Researchers measured LiIO3 (at 633 nm, hexagonal, r13, clamped) and found that its Pockels coefficient is 4.1 pm/V. Researchers measured LiNbO3 (r33, near-stoichiometric composition) and found that its Pockels coefficient is 38 pm/V. Researchers measured LiNbO3 (at 3390 nm, r22) and found that its Pockels coefficient is 3.1 pm/V. Researchers measured LiTaO3 (at 1152.3 nm, r13, clamped, 298 K) and found that its Pockels coefficient is 5.2 pm/V. Researchers measured ZnTe (F-43m, at 10600 nm, zincblende, r41, 298 K) and found that its Pockels coefficient is 3.9 pm/V. When KH2PO4 (at 633 nm, tetragonal, r63, unclamped (low frequency)) is measured, the Pockels coefficient is 11 pm/V. Researchers measured NH4H2PO4 (at 550 nm, r63, wavelength approximate) and found that its Pockels coefficient is 8.5 pm/V. When ZnS (at 500 nm, r41, 298 K) is measured, the Pockels coefficient is 1.8 pm/V. Researchers measured LiNbO3 (effective r_c, combination of r33 and r13) and found that its Pockels coefficient is 21 pm/V. When KH2PO4 (at 633 nm, r63 (r123), unclamped, about 10 kHz) is measured, the Pockels coefficient is 10 pm/V. Researchers measured KH2PO4 (tetragonal -42m, r63, clamped (high frequency)) and found that its Pockels coefficient is 8.2 pm/V. Researchers measured GdCa4O(BO3)3 (at 632.8 nm, r21, unclamped, 298 K) and found that its Pockels coefficient is 0.5 pm/V.